Measured properties

Experiments find that ZnSnP2 (incongruent) has a melting point of 930 °C.
Experiments find that Lu2SiO5 (C2/c, Ce-doped, approximate) has a melting point of 2150 °C.
Experiments find that UO2 (uraninite) has a melting point of 2878 °C.
Experiments find that Nb has a melting point of 2471 °C.
Experiment gives B4H10 a melting point of -120 °C.
Experiments find that ZnO (under argon pressure of tens of atmospheres) has a melting point of 1975 °C.
Experiments find that Mo5Si3 (tetragonal) has a melting point of 2180 °C.
Experiment gives Cu8Te3S a melting point of 930 °C.
Experiment gives RbCuZnS2 (tetragonal) a melting point of 970 °C.
Experiments find that KI (Fm-3m, NaCl structure) has a melting point of 681 °C.
Experiment gives SbBr3 (orthorhombic) a melting point of 97 °C.
Experiment gives Th7Se12 (Th7S12 type, approximate, possibly oxygen-stabilized phase) a melting point of 1460 °C.
Experiment gives Dy2O3 a melting point of 2380 °C.
Experiment gives NH4HF2 (solid) a melting point of 126 °C.
Experiments find that CaB2O4 (congruent) has a melting point of 1154 °C.
Experiment gives K2Si2O5 (dry, zero water pressure) a melting point of 1041 °C.
Experiment gives Al23O27N5 (Fd-3m, ceramic, γ-AlON, spinel) a melting point of 2165 °C.
Experiment gives HgCl2 a melting point of 280 °C.
Experiment gives MgCl2(H2O)6 a melting point of 116.7 °C.
Experiments find that HfC (film, fcc) has a melting point of 3890 °C.
Experiment gives Sm2S3 a melting point of 1780 °C.
Experiment gives Sb2S3 (Pnma, D5_8 type) a melting point of 546 °C.
Experiments find that Ag12S3Se3SnTe (triclinic, incongruent) has a melting point of 540 °C.
Experiment gives Cs (bcc) a melting point of 28.4 °C.
Experiment gives BeF2 a melting point of 538 °C.
Experiment gives Ca(ClO3)2 a melting point of 340 °C.
Experiment gives Be(BH4)2 (under pressure, sublimes at 1 atm) a melting point of 123 °C.
Experiment gives Ca (rounded to nearest 10 C) a melting point of 850 °C.
Experiment gives Al (Fm-3m, fcc) a melting point of 659.7 °C.
Experiment gives AlI3 a melting point of 186 °C.
Experiment gives NaSnF3 a melting point of 265 °C.
Experiment gives AlCl3 a melting point of 190 °C.